The energy gap is 3.15 eV for Li₂CdGeS₄ and 3.4 eV for KLaGeS₄.